Measured properties

As measured, BeO (P63mc, wurtzite (bromellite), A1) is found to have a zone-centre TO phonon of 682 cm⁻¹.
As measured, MgO (900 K) is found to have a zone-centre TO phonon of 383 cm⁻¹.
As measured, GaAs (substrate under ZnSe film) is found to have a zone-centre TO phonon of 268.2 cm⁻¹.
As measured, Si (bulk crystalline) is found to have a zone-centre TO phonon of 521 cm⁻¹.